Measured properties

composition, source, band gap [eV]
"SiO2 (amorphous, film, approximate, thermally grown oxide, photoconductivity field dependence)", measured, 9.3
"CdTe (film, polycrystalline thin film)", measured, 1.45
Ca12Al14O33 (C12A7), measured, 7.0
MgY6Si2S14 (hexagonal), measured, 2.26
ZnS (zincblende), measured, 3.68
"ZnS (cubic, direct, position of the lower edge-doublet peak, thermoreflection)", measured, 3.69
"CuFeO2 (delafossite, indirect, approximate)", measured, 1.5
In0.535Ga0.465As (direct), measured, 0.7